Experimental results

According to lab measurements, Cu13Ge2Fe2S16 (germanite, cubic) has a unit cell of a = 10.586 Å.

In the laboratory, KCoF3 (Pm-3m, cubic perovskite) shows a unit cell of a = 4.071 Å.

In the laboratory, Ag0.53Pd0.47 (film, evaporated film annealed at 673 K, composition from X-ray fluorescence) shows a unit cell of a = 3.978 Å.

In the laboratory, LaSr(CO3)2(OH)(H2O) (ancylite-(La), natural mineral, part Ce for La) shows a unit cell of a = 5.072 Å, b = 8.589 Å, c = 7.276 Å.

In the laboratory, Nb4AlC3 (MAX phase) shows a unit cell of a = 3.12 Å, c = 24.12 Å.

In the laboratory, Co0.1Mg0.9Al2O4 (Fd-3m, spinel, quenched from 1473 K) shows a unit cell of a = 8.085 Å.

In the laboratory, LaCrO3 (orthorhombic) shows a unit cell of b = 5.515 Å.

In the laboratory, FeAs (MnP type) shows a unit cell of a = 6.028 Å, b = 5.439 Å, c = 3.373 Å.